Values from experiment

| compound | refractive index, experimental |
|---|---|
| InAs (F-43m, zincblende, about 540-590 nm where possible) | 4.558 |
| SiO2 (at 404.7 nm, quartz, in the basal plane, 291 K) | 1.5572 |
| TiO2 (at 589 nm, rutile, least principal value) | 2.62 |
| Pt (at 10000 nm) | 10 |
| HgS (at 589 nm, in the basal plane) | 2.941 |
| NH4Cl (at 656 nm, solid) | 1.6366 |
| Al2SiO5 (at 589 nm, andalusite, natural gem, middle principal value) | 1.639 |
| Mg2B6O11(H2O)15 (at 589 nm, kurnakovite, greatest principal value) | 1.525 |
| CaSO4(H2O)2 (gypsum) | 1.5 |
| PbFe4As10O22 (P-1, at 589 nm, ludlockite, greatest principal value) | 2.11 |
| ZnO (at 633 nm, in the basal plane) | 1.994 |
| BaSiO3(H2O)6 (at 589 nm, orthorhombic, approximate, greatest principal value) | 1.549 |
| BaAl2Si2O8 (at 589 nm, celsian, least principal value) | 1.583 |
| K2CrO4 (at 589 nm, tarapacaite) | 1.7261 |
| NaCa3(UO2)(CO3)3(SO4)F(H2O)10 (at 589 nm, greatest principal value) | 1.542 |
| Al2SiO5 (Pnma, at 589 nm, sillimanite, middle principal value) | 1.661 |
| KAlSi3O8 (at 589 nm, sanidine, greatest principal value) | 1.523 |
| Na2HAsO4(H2O)12 (at 589 nm, anisotropic crystal) | 1.4496 |
| LiIO3 (at 632.8 nm, α, in the basal plane) | 1.88 |
| K6Gd4(SO4)9(H2O)8 (C2/c, at 591 nm, monoclinic, middle principal value, 298 K) | 1.558 |
| Al(OH)Si2O5(H2O)2 (at 589 nm, least principal value) | 1.543 |
| Al6Si2O13 (Pbam, at 589 nm, mullite, middle principal value) | 1.642 |
| Nd2Ti2O7 (at 526.5 nm, monoclinic, along b) | 2.27 |
| K2Ca4Al8(PO4)8(OH)10(H2O)9 (at 589 nm, englishite, in the basal plane) | 1.572 |
| CaAl3(PO4)(SO4)(OH)6 (at 589 nm, woodhouseite, in the basal plane) | 1.636 |
| LiOH (at 589 nm, tetragonal) | 1.46 |
| BeAl2O4 (at 500 nm, middle principal value) | 1.7486 |
| Eu2O3 (at 589 nm, B) | 2.07 |
| CaSiO3 (at 589 nm, β-wollastonite, middle principal value) | 1.629 |
| HFe(SO4)2(H2O)4 (at 589 nm, rhomboclase, artificial, greatest principal value) | 1.635 |
| NiSO4(H2O)6 (at 656.3 nm, along c) | 1.4844 |
| NH4HSO4 (orthorhombic, biaxial crystal) | 1.48 |